SiC (theoretical full density) by measurement -> density 3.208 g/cm³
CdTe (F-43m, sphalerite, 298 K) by measurement -> density 5.8569 g/cm³
K2Na(AlSiO4)3 (P63, trikalsilite, calculated from X-ray cell) by measurement -> density 2.636 g/cm³
Ni0.647Fe0.335Mo0.018 (3Mo-65Ni-Fe wt%) by measurement -> density 8.5 g/cm³
Er (P63/mmc, hcp, 298 K) by measurement -> density 9.051 g/cm³
TaS2 (powder, trigonal) by measurement -> density 7.16 g/cm³
PbSe (Fm-3m, halite) by measurement -> density 8.15 g/cm³
CuHo3SnS7 (hexagonal, calculated from X-ray cell) by measurement -> density 6.01 g/cm³